Values from experiment

SiO2 (quartz, slowest shear wave, along [100]) by measurement -> transverse speed of sound 3.35 km/s
CdS (along 40° rotated Y) by measurement -> transverse speed of sound 2.1 km/s
NaBi(MoO4)2 (scheelite type, quasi-transverse mode, along [110]) by measurement -> transverse speed of sound 2.081 km/s
MnO (Fm-3m, rock salt, Hill average of single-crystal constants, 303 K) by measurement -> transverse speed of sound 3.581 km/s
MnP (polarised along c, along b, 296 K) by measurement -> transverse speed of sound 4.86 km/s
W by measurement -> transverse speed of sound 2.89 km/s
Fe0.92O (Fm-3m, rock salt, Hill average from single-crystal constants, 298 K) by measurement -> transverse speed of sound 2.849 km/s
CaWO4 (tetragonal, Hill average of measured adiabatic single-crystal elastic constants, 293 K) by measurement -> transverse speed of sound 2.466 km/s
Pt60Ni15P25 (amorphous, 298 K) by measurement -> transverse speed of sound 1.467 km/s
Sm3Ga5O12 (Ia-3d, garnet, Hill average of single-crystal elastic constants, 293 K) by measurement -> transverse speed of sound 3.522 km/s
KAlSi3O8 (K-feldspar) by measurement -> transverse speed of sound 3.05 km/s
CdS (P63mc, wurtzite, piezoelectrically active TA mode, in the basal plane) by measurement -> transverse speed of sound 1.76 km/s
BaO (Fm-3m, polycrystal, rock salt) by measurement -> transverse speed of sound 2.43 km/s
MnF2 (P42/mnm, rutile, Hill average of single-crystal constants, 293 K) by measurement -> transverse speed of sound 2.764 km/s
Au (hard drawn, isotropic) by measurement -> transverse speed of sound 1.2 km/s
GaSb (F-43m, zincblende, along [001], 300 K) by measurement -> transverse speed of sound 2.7729 km/s
Al0.42Cr1.58O3 (R-3c, polycrystal, α-corundum structure) by measurement -> transverse speed of sound 4.95 km/s
KMgF3 (Pm-3m, perovskite, Hill average of single-crystal constants, 298 K) by measurement -> transverse speed of sound 3.938 km/s
Mg2SiO4 (forsterite, displacement along [001], along [110]) by measurement -> transverse speed of sound 4.753 km/s
NaCl (cubic, along [100], 298 K) by measurement -> transverse speed of sound 2.44 km/s
InP by measurement -> transverse speed of sound 3.1 km/s
CdS (hexagonal, along c, 293 K) by measurement -> transverse speed of sound 1.75 km/s
RbCl (298 K) by measurement -> transverse speed of sound 1.65 km/s
ZnGeAs2 (chalcopyrite) by measurement -> transverse speed of sound 2.73 km/s